{"formula": "TiS1.5Se0.5 (polycrystal, lattice part, in-plane direction of sintered sample, in the basal plane, 700 K)", "source": "measured", "thermal conductivity [W/(m K)]": 1.2}
{"formula": "Be (1400 K)", "source": "measured", "thermal conductivity [W/(m K)]": 69}
{"formula": "Si (1687 K)", "source": "measured", "thermal conductivity [W/(m K)]": 25.9}
{"formula": "MgO (cubic, 1573 K)", "source": "measured", "thermal conductivity [W/(m K)]": 5.86}
{"formula": "LiYF4 (along c, 101 K)", "source": "measured", "thermal conductivity [W/(m K)]": 33.7}
{"formula": "SiO2 (quartz, in the basal plane, 800 K)", "source": "measured", "thermal conductivity [W/(m K)]": 3.06}
{"formula": "TiNbAlC (298 K)", "source": "measured", "thermal conductivity [W/(m K)]": 16.6}
{"formula": "Cu2Te (polycrystal, spark plasma sintered, heavily p-type from Cu vacancies, total conductivity, 300 K)", "source": "measured", "thermal conductivity [W/(m K)]": 4}
{"formula": "Ne (solid, 10 K)", "source": "measured", "thermal conductivity [W/(m K)]": 0.95}
{"formula": "Al2O3 (ceramic, α, 99.5% pure, bulk density 3.87 g/cm3, 293 K)", "source": "measured", "thermal conductivity [W/(m K)]": 35.6}
{"formula": "SrF2 (260 K)", "source": "measured", "thermal conductivity [W/(m K)]": 10.5}
{"formula": "ZnS (sphalerite, natural, 298 K)", "source": "measured", "thermal conductivity [W/(m K)]": 12.7}
{"formula": "Bi0.368Sb0.632 (373 K)", "source": "measured", "thermal conductivity [W/(m K)]": 9.374}
{"formula": "ThS (95.59% dense, 348 K)", "source": "measured", "thermal conductivity [W/(m K)]": 44.8}
{"formula": "Al (373 K)", "source": "measured", "thermal conductivity [W/(m K)]": 239}
{"formula": "C (Fd-3m, diamond, type I, 194 K)", "source": "measured", "thermal conductivity [W/(m K)]": 1450}
{"formula": "Ni (473 K)", "source": "measured", "thermal conductivity [W/(m K)]": 74}
{"formula": "Bi0.5Sb1.5Te3 (p-type)", "source": "measured", "thermal conductivity [W/(m K)]": 1.4}
{"formula": "Au", "source": "measured", "thermal conductivity [W/(m K)]": 290.8}
{"formula": "TiN (film, CVD coating on cemented carbide)", "source": "measured", "thermal conductivity [W/(m K)]": 29.3}
{"formula": "PtSe2 (119 nm thick flake, from Eg mode, in the basal plane)", "source": "measured", "thermal conductivity [W/(m K)]": 39.3}
{"formula": "Si3N4 (ceramic, typical technical grade)", "source": "measured", "thermal conductivity [W/(m K)]": 35}
{"formula": "Cu0.169Ni0.831 (composition converted from wt%, 293 K)", "source": "measured", "thermal conductivity [W/(m K)]": 25.5}
{"formula": "(Ca0.9La0.1)3Co4O9 (polycrystal, 973 K)", "source": "measured", "thermal conductivity [W/(m K)]": 2.067}